Q: What unit cell has been measured for ZnO (P63mc, film, wurtzite, epitaxial layer on ZnO, approximate, 298 K)?
A: a = 3.25 Å, c = 5.21 Å.

Task: give the experimental result for Ti (hexagonal, 293 K).
Answer: unit cell a = 2.95 Å, c = 4.68 Å

Q: What unit cell has been measured for CeAl (orthorhombic)?
A: a = 9.29 Å, b = 7.7 Å, c = 5.77 Å.

Task: give the experimental result for NH4NiPO4(H2O) (orthorhombic).
Answer: unit cell a = 5.588 Å, b = 4.763 Å, c = 8.777 Å

Task: give the experimental result for Al1.4Zr0.3Mg0.3W3O12 (ceramic, orthorhombic, 298 K).
Answer: unit cell a = 9.184 Å, b = 12.642 Å, c = 9.063 Å

Q: What unit cell has been measured for Fe57.3Nb26.7Ni15.9 (P63/mmc, C14 Laves)?
A: a = 4.801 Å, c = 7.804 Å.

Task: give the experimental result for CuI (F-43m, α (zincblende), high-temperature phase, stable 440-602 C).
Answer: unit cell a = 6.15 Å

Q: What unit cell has been measured for CrP (MnP type, orthorhombic B axis, corresponds to hexagonal a)?
A: b = 3.11 Å.

Q: What unit cell has been measured for CdSe (F-43m, zincblende, 298 K)?
A: a = 6.04 Å.

Task: give the experimental result for TlClO4 (cubic).
Answer: unit cell a = 7.716 Å

Q: What unit cell has been measured for PbSe (Fm-3m, rock-salt)?
A: a = 6.121 Å.

Task: give the experimental result for CaH2 (orthorhombic).
Answer: unit cell a = 5.936 Å, b = 6.838 Å, c = 3.6 Å

Task: give the experimental result for Ag2Al (P63/mmc, γ, A3).
Answer: unit cell a = 2.878 Å, c = 4.622 Å

Task: give the experimental result for CuPt37Zn62 (powder, orthorhombic).
Answer: unit cell a = 41.095 Å, b = 6.969 Å, c = 2.775 Å

Q: What unit cell has been measured for In (tetragonal (A6))?
A: a = 3.251 Å, c = 4.947 Å.

Task: give the experimental result for BPO4 (I-4, powder, low-cristobalite type, 1173 K).
Answer: unit cell a = 4.394 Å, c = 6.654 Å